{"formula": "Ag", "source": "lab-measured", "Grüneisen parameter": 2.4}
{"formula": "LiCl", "source": "lab-measured", "Grüneisen parameter": 1.54}
{"formula": "Sb (at normal volume (V/V0 = 1))", "source": "lab-measured", "Grüneisen parameter": 0.86}
{"formula": "SiO2 (P42/mnm, stishovite, 298 K)", "source": "lab-measured", "Grüneisen parameter": 1.13}
{"formula": "RbBr (Fm-3m, NaCl structure, 298 K)", "source": "lab-measured", "Grüneisen parameter": 1.43}
{"formula": "GdRu4P12 (Im-3, filled skutterudite)", "source": "lab-measured", "Grüneisen parameter": 4.4}
{"formula": "Cu (173 K)", "source": "lab-measured", "Grüneisen parameter": 2.1}
{"formula": "C (graphite, along c, 200 K)", "source": "lab-measured", "Grüneisen parameter": 1}
{"formula": "Ti", "source": "lab-measured", "Grüneisen parameter": 1.09}
{"formula": "Zr", "source": "lab-measured", "Grüneisen parameter": 0.83}
{"formula": "Na (298 K)", "source": "lab-measured", "Grüneisen parameter": 1.33}
{"formula": "Kr (solid)", "source": "lab-measured", "Grüneisen parameter": 2.8}
{"formula": "TiO2 (P42/mnm, rutile)", "source": "lab-measured", "Grüneisen parameter": 1.28}
{"formula": "Fe (Im-3m, bcc)", "source": "lab-measured", "Grüneisen parameter": 1.6}
{"formula": "MgO (Fm-3m, NaCl structure)", "source": "lab-measured", "Grüneisen parameter": 1.54}
{"formula": "NaF (298 K)", "source": "lab-measured", "Grüneisen parameter": 1.51}